Measured properties

Experiments find that Al2O3 (trigonal (-3m)) has a density of 4 g/cm³. Experiments find that Ge12Sb2Te15 (trigonal, calculated from X-ray cell) has a density of 6.295 g/cm³. Experiments find that Ni (cubic, 298 K) has a density of 8.911 g/cm³. Experiment gives SiO2 (α-cristobalite, high-temperature cubic form, 573 K) a density of 2.22 g/cm³. Experiments find that CrCl3(H2O)6 (bright green isomer, (Cr(H2O)4Cl2)Cl.2H2O, 298 K) has a density of 1.835 g/cm³. Experiments find that S (amorphous, γ) has a density of 1.92 g/cm³. Experiments find that TaP2 has a density of 8.521 g/cm³. Experiments find that PtP2 (298 K) has a density of 9.01 g/cm³. Experiments find that NiAs (273 K) has a density of 7.57 g/cm³. Experiments find that Cu2Te has a density of 7.27 g/cm³. Experiment gives Mn4(AsO4)(OH)6 (jarosewichite, measured specific gravity) a density of 3.66 g/cm³. Experiment gives FeS2 (α) a density of 4.9 g/cm³. Experiments find that LaNiO3 (rhombohedral) has a density of 7.219 g/cm³. Experiments find that K3Bi (P63/mmc, hexagonal, calculated density) has a density of 2.98 g/cm³. Experiments find that Th(SO4)2(H2O)9 (monoclinic) has a density of 2.8 g/cm³. Experiment gives NH4Zn0.88Co0.12(BP2O8) (triclinic, calculated from X-ray cell) a density of 2.688 g/cm³. Experiments find that Pb0.71Sn0.29Te (Fm-3m, NaCl structure) has a density of 7.77 g/cm³. Experiments find that CaSO4 (Cmcm, anhydrite, measured specific gravity) has a density of 2.98 g/cm³. Experiments find that Sm4Ge3S12 (hexagonal axes, rhombohedral, calculated from X-ray cell) has a density of 4.73 g/cm³. Experiments find that Ta2N (hexagonal, theoretical (X-ray) density) has a density of 15.86 g/cm³. Experiment gives LiNi0.8Co0.2O2 a density of 4.78 g/cm³. Experiment gives Ba2Co2Fe28O46 (X-type hexaferrite) a density of 5.29 g/cm³. Experiment gives NaNO3 (trigonal) a density of 2.261 g/cm³. Experiments find that KAlSi2O6 (I41/a, leucite) has a density of 2.48 g/cm³. Experiments find that NaCl (Fm-3m, NaCl structure, X-ray density, 298 K) has a density of 2.168 g/cm³. Experiments find that Ni0.7Zn0.3Fe2O4 (Fd-3m, ceramic, spinel, X-ray density, spinel phase in composite sintered at 1200 C) has a density of 5.369 g/cm³. Experiment gives CuAl(SO4)2Cl(H2O)14 (aubertite) a density of 1.815 g/cm³. Experiments find that CaSiO3 (wollastonite-2M, calculated from X-ray cell) has a density of 2.92 g/cm³. Experiments find that C (graphite, specific gravity, water at 0 C = 1) has a density of 2.2 g/cm³. Experiment gives TiN (Fm-3m, NaCl (B1) type, theoretical density, 298 K) a density of 5.398 g/cm³. Experiments find that Ag2Pb3Si2S8 (cubic, calculated from X-ray cell, 298 K) has a density of 5.574 g/cm³. Experiment gives Cs2Fe(SO4)2(H2O)6 (monoclinic, 293 K) a density of 2.79 g/cm³.